Experimental results

formula & method & unit cell \\
\hline
Tl2CuF4 (tetragonal) & experiment & a = 4.2 Å, c = 13.66 Å \\
Li2Si2O5 (orthorhombic) & experiment & a = 5.82 Å, c = 4.79 Å \\
FeSi (P213) & experiment & a = 4.5 Å \\
LuOOH (P-421m, tetragonal) & experiment & a = 5.46 Å, c = 5.33 Å \\